Reported measurements

[experimental] LiF: static permittivity = 9.27
[experimental] K2SO4 (along optical axis of least refractive index): static permittivity = 6.09
[experimental] MgCO3 (at 0.2 MHz, 291 K): static permittivity = 8.1
[experimental] MgO (microwave substrate): static permittivity = 9.8
[experimental] SiC (P63mc, 6H, 298 K): static permittivity = 9.7
[experimental] NiWO4 (eps33, 5-500 kHz, along c, 298 K): static permittivity = 19.7
[experimental] SmTiNbO6 (Pnma, ceramic, aeschynite, at microwave frequency): static permittivity = 45
[experimental] Al2O3 (ceramic, 99% pure, at 1 GHz, 773 K): static permittivity = 9.88
[experimental] LiNbO3 (R3c, unclamped, congruent composition, in the basal plane, 298 K): static permittivity = 84.6
[experimental] GaN (2H): static permittivity = 9.9
[experimental] SrBi2Ta2O9 (ceramic, orthorhombic, approximate, 298 K): static permittivity = 180
[experimental] Ba4Nd8.867Bi0.467Ti18O54 (ceramic, at microwave frequencies): static permittivity = 82.3
[experimental] ZrO2 (film, solution-processed, annealed at 400 C): static permittivity = 22
[experimental] CuCl (F-43m, zincblende, 298 K): static permittivity = 9
[experimental] Nd0.5Ca0.5Zn0.25Ti0.75O3 (ceramic, microwave frequency): static permittivity = 45
[experimental] Al2O3 (ceramic, 99% Al2O3 ceramic, at 1 MHz): static permittivity = 9.35